Ga2O3 (C2/m, β, along c*, 298 K) by measurement -> electronic permittivity 3.2
GaAs (300 K) by measurement -> electronic permittivity 10.89
CdSe (optical dielectric constant) by measurement -> electronic permittivity 5.8
ZnSiP2 (in the basal plane) by measurement -> electronic permittivity 9.4
SrSO4 (celestite, at optical frequencies, along b) by measurement -> electronic permittivity 2.64
CsCl (square of refractive index, labelled sodium D line) by measurement -> electronic permittivity 2.6
GaSb (F-43m, zincblende, square of refractive index, 300 K) by measurement -> electronic permittivity 14
NaI (Fm-3m, rock salt) by measurement -> electronic permittivity 3.08
RbCl (Fm-3m, rock-salt, 80 K) by measurement -> electronic permittivity 2.19
PbSe (77 K) by measurement -> electronic permittivity 27
SiC (P63mc, 4H, in the basal plane) by measurement -> electronic permittivity 6.56
Se (crystalline, infrared, in the basal plane) by measurement -> electronic permittivity 6.6
Pb6Sb14S27 (295 K) by measurement -> electronic permittivity 6
TlBr by measurement -> electronic permittivity 5.4
Cu1.8Ge1.2Se2.4P0.6 (F-43m, polycrystal, zincblende, p-type, 298 K) by measurement -> electronic permittivity 9.5
PbWO4 (in the basal plane, 473 K) by measurement -> electronic permittivity 4.5